## KHSO4 (I, to II, 472.5 K)
Experimental results
transition pressure: 0.195 GPa

## H2O (ice VI, to ice VII, 313.15 K)
Experimental results
transition pressure: 2.1918 GPa

## Ba (II, to Ba III, 298 K)
Experimental results
transition pressure: 12.3 GPa

## P (orthorhombic, to As-type rhombohedral structure, 298 K)
Experimental results
transition pressure: 5.5 GPa

## NiCoCrFe (fcc, to hcp, methanol-ethanol medium)
Experimental results
transition pressure: 13.5 GPa

## NaBH4 (Fm-3m, cubic, to ordered tetragonal structure, approximate, 298 K)
Experimental results
transition pressure: 6 GPa

## Ba8Si46 (to amorphous)
Experimental results
transition pressure: 40 GPa

## Hg0.972Co0.028S (F-43m, sphalerite, to cinnabar, 923 K)
Experimental results
transition pressure: 1.7 GPa

## La (hc stacking, to c (cubic close-packed))
Experimental results
transition pressure: 2 GPa

## CuGeO3 (orthorhombic (I), to monoclinic, solid NaCl medium)
Experimental results
transition pressure: 8 GPa

## Ge (Fd-3m, cubic diamond, to beta-tin structure)
Experimental results
transition pressure: 10 GPa

## Sm (to oF8, 300 K)
Experimental results
transition pressure: 90 GPa